Experimental results

In the laboratory, Pb (standard enthalpy of atomization, 298 K) shows a cohesive energy of 195 kJ/mol. According to lab measurements, Mn (enthalpy of atomisation at 298 K, 298 K) has a cohesive energy of 285 kJ/mol. According to lab measurements, Zn (enthalpy of atomization) has a cohesive energy of 131 kJ/mol. In the laboratory, S (enthalpy of atomization at 298 K, 298 K) shows a cohesive energy of 278 kJ/mol. According to lab measurements, Nb (standard enthalpy of atomisation) has a cohesive energy of 721 kJ/mol. In the laboratory, Na (standard enthalpy of atomisation (sublimation), not 0 K) shows a cohesive energy of 107 kJ/mol. In the laboratory, C (enthalpy of atomisation at 298 K, not 0 K, 298 K) shows a cohesive energy of 717 kJ/mol. According to lab measurements, Na (Im-3m, bcc, enthalpy of sublimation, 293.15 K) has a cohesive energy of 109 kJ/mol. In the laboratory, Y (enthalpy of atomization at 298 K, 298 K) shows a cohesive energy of 431 kJ/mol. According to lab measurements, K (standard enthalpy of atomization at 298 K, 298 K) has a cohesive energy of 90 kJ/mol. In the laboratory, Cr (sublimation enthalpy at 298 K, 298 K) shows a cohesive energy of 397 kJ/mol. In the laboratory, Na (sublimation energy at 25 C, 298 K) shows a cohesive energy of 109 kJ/mol. In the laboratory, Ca(OH)2 (standard enthalpy of atomisation, 298 K) shows a cohesive energy of 2100 kJ/mol. According to lab measurements, P (atomization enthalpy at 298 K, 298 K) has a cohesive energy of 315 kJ/mol. In the laboratory, Ba (atomisation enthalpy at 298 K, 298 K) shows a cohesive energy of 180 kJ/mol. According to lab measurements, La (sublimation enthalpy at 298 K, 298 K) has a cohesive energy of 431 kJ/mol.